Measured properties

Experiments find that SiO (at 633 nm) has an extinction coefficient of 0.01.
Experiment gives TiO2 (at 193 nm, 298 K) an extinction coefficient of 1.7.
Experiment gives Cr (at 1550 nm) an extinction coefficient of 4.93.
Experiments find that InSb (at 193 nm, 298 K) has an extinction coefficient of 1.7.
Experiments find that PbS (at 632 nm, 298 K) has an extinction coefficient of 1.4.
Experiments find that Si (at 269.5 nm) has an extinction coefficient of 4.678.
Experiments find that Co (at 488 nm, along c) has an extinction coefficient of 3.36.
Experiments find that SiO2 (amorphous, at 63.58 nm, glass) has an extinction coefficient of 0.613.
Experiments find that PbS (at 10000 nm) has an extinction coefficient of 0.00632.
Experiment gives Fe (at 1240 nm) an extinction coefficient of 4.79.
Experiment gives Cr (at 668 nm, polished bulk mirror) an extinction coefficient of 4.302.
Experiments find that InSb (at 619.9 nm) has an extinction coefficient of 1.773.
Experiments find that TiO2 (film, at 515 nm) has an extinction coefficient of 0.00055.
Experiment gives C (at 633 nm, graphite, in the basal plane) an extinction coefficient of 1.75.
Experiments find that Ti (film, at 550 nm, indicative, varies with preparation) has an extinction coefficient of 3.341.
Experiment gives Al0.804Ga0.196As (at 206.6 nm, pseudo-optical function, no surface overlayer correction) an extinction coefficient of 2.409.
Experiment gives NaCl (at 60 nm) an extinction coefficient of 0.3.
Experiments find that K (film, at 600 nm, 298 K) has an extinction coefficient of 1.62.
Experiments find that InP (at 85.5 nm) has an extinction coefficient of 0.645.
Experiments find that Ta (at 1600 nm, bulk) has an extinction coefficient of 6.39.
Experiment gives GaP (at 452 nm) an extinction coefficient of 0.0312.
Experiments find that MoSi2 (I4/mmm, at 400 nm, C11b, in the basal plane) has an extinction coefficient of 3.062.
Experiment gives InP (at 400 nm) an extinction coefficient of 1.735.
Experiment gives Al (at 400 nm, 298 K) an extinction coefficient of 4.86.
Experiments find that Ni (at 520 nm, 298 K) has an extinction coefficient of 3.06.
Experiment gives CdTe (at 700 nm) an extinction coefficient of 0.21.
Experiment gives K (film, at 404.7 nm, evaporated) an extinction coefficient of 0.56.
Experiments find that Ag (film, at 1500 nm, evaporated) has an extinction coefficient of 9.
Experiments find that TiSi2 (at 193.7 nm, C54, along a) has an extinction coefficient of 1.937.
Experiments find that Au (film, at 2000 nm, thick annealed film) has an extinction coefficient of 11.2.
Experiment gives Pb (film, at 1800 nm, 293 K) an extinction coefficient of 10.15.
Experiment gives Cu (film, at 250 nm) an extinction coefficient of 1.78.